Measured properties

| compound | superconducting temperature [K], measured |
|---|---|
| Nb3Al (Pm-3n, A15) | 18.7 |
| Nb0.88V0.12 (Im-3m, A2) | 5.7 |
| Tl2Ba2Ca2Cu3O10 (highest reported) | 125 |
| Mo (film, ion-beam sputtered with Kr) | 6.8 |
| Bi2Sr2CaCu2O8 (Bi-2212, highest reported, optimized doping, nominal oxygen content) | 96 |
| Y3Rh (Pnma, Fe3C type, oP16) | 0.65 |
| SrPdNiGe2 (I4/mmm, polycrystal, ThCr2Si2 type, Ni fraction x = 0.5 on Pd site) | 2.1 |
| Tl2Ba2CuO6 (tetragonal Tl-2201, approximate; slightly Tl-deficient, oxygen excess undetermined, prepared under 100 atm inert gas) | 90 |
| LuRh2 (Fd-3m, C15) | 1.27 |
| Y0.7Pr0.3Ba2Cu3O7.05 | 49 |
| HgBa2Ca2Cu3O8 (powder, Hg1223, optimally doped) | 133 |
| YBa2Cu3O7 (ceramic, resistive midpoint, no Ag added) | 91.5 |
| Ta0.08Nb0.08Zr0.28Hf0.28Ti0.28 (Im-3m, bcc) | 4.52 |
| SnMo6S8 | 11.7 |
| La0.2Pb0.8Mo6.35S8 | 13.2 |
| Ir4Si10Y5 | 3.1 |
| GdBa2Cu3O6.75 (slowly cooled from 800 C) | 58 |
| Y0.95Ca0.05Ba2Cu4O8 (polycrystal) | 80.5 |
| NbTi | 10 |
| VN (Fm-3m, B1 (NaCl type), at most about 1% nonmetal vacancies) | 8.5 |
| Nb3In (Pm-3n, A15, high-pressure synthesised) | 9.2 |
| Nb3Ge (Pm-3n, A15, bulk, probably with Nb antisite defects) | 17 |
| B3Ru7 (P63mc, D10_2, Fe3Th7 type) | 2.6 |
| Hg (β) | 3.949 |